Researchers measured C (Fd-3m, diamond, 300 K) and found that its microindentation hardness is 86 GPa. When HgTe (F-43m, sphalerite, 20 g load) is measured, the microindentation hardness is 0.28 GPa. Researchers measured CrB2 (1 N load, 298 K) and found that its microindentation hardness is 11 GPa. When NbB2 (hexagonal) is measured, the microindentation hardness is 25 GPa. Researchers measured ZrO2 (cubic) and found that its microindentation hardness is 12 GPa. When Al6Si2O13 (Pbam, mullite, 295 K) is measured, the microindentation hardness is 15 GPa. Researchers measured VB2 (hexagonal) and found that its microindentation hardness is 21 GPa. Researchers measured CuInSe2 and found that its microindentation hardness is 2.5 GPa.